Laboratory data

| formula | activation energy of diffusion [eV], measured |
|---|---|
| FeCo (Fm-3m, fcc, disordered equiatomic alloy, for Fe, 1285 to 1437 K) | 2.97 |
| UO2 (powder, composition UO2.002, for O, 823 to 1123 K) | 2.83 |
| CdS (for Au, 773 to 1073 K) | 1.8 |
| CuI (α, for Cu) | 0.31 |
| Mo (bcc, for Mo) | 4.53 |
| Si (substitutional mechanism, for Au) | 2.04 |
| LiNbO3 (for H) | 1.1 |
| Si (vacancy diffusion, for B) | 3.69 |
| GaAs (for Zn, 1073 K) | 2.49 |
| CoSi2 (polycrystal, for B, 673 to 1073 K) | 2 |
| Na (polycrystal, effective single-mechanism value, for Na) | 0.43 |
| NiTi (Pm-3m, CsCl type, low H concentration, for H) | 0.48 |
| Si (interstitial diffusion, fit to combined high- and low-temperature data, for Fe, 293 to 1473 K) | 0.68 |
| Ti (P63/mmc, film, hcp, implanted He before clustering, dissociation mechanism, for He) | 1 |
| AgI (α, for Ag) | 0.098 |
| Cu (bulk self-diffusion, for Cu) | 2.16 |